Experimental results

Experiments find that Cr23C6 (complex cubic, approximate) has a melting point of 1550 °C.
Experiments find that UO2 (in vacuum) has a melting point of 2860 °C.
Experiments find that P4O10 (H (hexagonal)) has a melting point of 420 °C.
Experiment gives ZrC (face-centred cubic) a melting point of 3500 °C.